Reported measurements

[lab-measured] La0.60Ba0.40MnO3 (perovskite, at 0.05 T): Curie temperature = 338 K
[lab-measured] UGaCo (P-62m, Fe2P type): Curie temperature = 51 K